Experimental results

According to lab measurements, Fe (RRR 300, smoothed fit to measured data, 1000 K) has a thermal conductivity of 33 W/(m K).
In the laboratory, Ta (293 K) shows a thermal conductivity of 53.7 W/(m K).
According to lab measurements, La1.6Sm0.4(Zr0.7Ce0.3)2O7 (pyrochlore) has a thermal conductivity of 0.781 W/(m K).
In the laboratory, NaCl shows a thermal conductivity of 6.48 W/(m K).
In the laboratory, Fe (293 to 373 K) shows a thermal conductivity of 70 W/(m K).
In the laboratory, C (diamond, approximate, 298 K) shows a thermal conductivity of 1990 W/(m K).
In the laboratory, LiF (200 K) shows a thermal conductivity of 27 W/(m K).
According to lab measurements, Sn has a thermal conductivity of 63 W/(m K).
According to lab measurements, W (1273 K) has a thermal conductivity of 113 W/(m K).
In the laboratory, Gd3Ga5O12 (Nd-doped, 298 K) shows a thermal conductivity of 6.43 W/(m K).
According to lab measurements, Ti (commercially pure, as cast, 298 K) has a thermal conductivity of 17 W/(m K).
According to lab measurements, LiYb0.05Y0.95F4 (along a, 100 K) has a thermal conductivity of 11.3 W/(m K).
In the laboratory, Ti (polycrystal, >99% pure, annealed, 298 K) shows a thermal conductivity of 17 W/(m K).
In the laboratory, Au (fcc, 300 K) shows a thermal conductivity of 320 W/(m K).
In the laboratory, PbSe (cubic, 300 K) shows a thermal conductivity of 1.7 W/(m K).
In the laboratory, C (pyrolytic graphite, in the basal plane, 173 K) shows a thermal conductivity of 3870 W/(m K).
According to lab measurements, BeO (ceramic, dense, 373 K) has a thermal conductivity of 219.8 W/(m K).
In the laboratory, PbSe (6.4e+17 carriers per cm³, n-type, Cu doped, 150 K) shows a thermal conductivity of 3 W/(m K).
According to lab measurements, CdS (along c, 150 K) has a thermal conductivity of 43 W/(m K).
In the laboratory, U (293 K) shows a thermal conductivity of 29.726 W/(m K).
In the laboratory, KH2PO4 (tetragonal, 298 K) shows a thermal conductivity of 1.3 W/(m K).
In the laboratory, Zn (solid at the melting point, 693 K) shows a thermal conductivity of 90 W/(m K).
According to lab measurements, CdSb (2e+15 carriers per cm³, undoped, p-type, 298 K) has a thermal conductivity of 2.1 W/(m K).
According to lab measurements, TlBr (cubic, 300 K) has a thermal conductivity of 0.53 W/(m K).
In the laboratory, Ti3O (300 to 1100 K) shows a thermal conductivity of 2.92 W/(m K).
According to lab measurements, Cu (approximate) has a thermal conductivity of 393 W/(m K).
In the laboratory, Be (1273 K) shows a thermal conductivity of 69 W/(m K).
In the laboratory, AlN (P63mc, ceramic, wurtzite) shows a thermal conductivity of 180 W/(m K).
In the laboratory, In (bct, 400 K) shows a thermal conductivity of 74.5 W/(m K).
According to lab measurements, Y0.055Zr0.945O1.9725 (ceramic, 3% porosity, from diffusivity with assumed heat capacity, 473 K) has a thermal conductivity of 2.3 W/(m K).
According to lab measurements, AlN (bulk) has a thermal conductivity of 300 W/(m K).
According to lab measurements, Fe (300 K) has a thermal conductivity of 75.7 W/(m K).